Experimental results

CoFeF5(H2O)7 (Fe3+ in FeF5(OH2) octahedra, relative to metallic iron at RT, for Fe, 76 K) | experimental | isomer shift 0.512 mm/s
CeFe4P12 (Im-3, filled skutterudite, relative to Fe, for Fe, 77 K) | experimental | isomer shift 0.15 mm/s
Fe3(PO4)2(H2O)8 (vivianite, vs room-temperature alpha-Fe; Fe2+ at M1; natural, partly oxidised, for Fe, 298 K) | experimental | isomer shift 1.18 mm/s
IBr (129I resonance, relative to ZnTe source, for I, 80 K) | experimental | isomer shift 1.23 mm/s
LiVTeO5 (against Cu-matrix source at 80 K, for Te, 80 K) | experimental | isomer shift 0.63 mm/s
Fe8O8(OH)6SO4 (powder, schwertmannite, against metallic Fe, second doublet distribution, for Fe, 295 K) | experimental | isomer shift 0.39 mm/s
FeCl3(H2O)6 (against metallic iron, for Fe, 78 K) | experimental | isomer shift 0.6 mm/s
FeNb0.5W0.5O4 (Fe2+ doublet, relative to Rh matrix, for Fe, 77 K) | experimental | isomer shift 1.12 mm/s
Fe4(Fe(CN)6)3 (insoluble Prussian blue, low-spin Fe(II) site, relative to Fe metal, for Fe, 77 K) | experimental | isomer shift -0.08 mm/s
Mg0.36Fe0.34Ca0.30SiO3 (augite, against metallic iron, Fe2+ at M2 site, natural sample, for Fe, 77 K) | experimental | isomer shift 1.26 mm/s
Fe0.745Ni0.255 (α2 martensite, relative to α-Fe at 295 K; phase in Dronino meteorite, for Fe, 295 K) | experimental | isomer shift 0.066 mm/s
EuCl2 (151Eu, Eu2+, against Eu2O3, for Eu, 4.2 K) | experimental | isomer shift -13.98 mm/s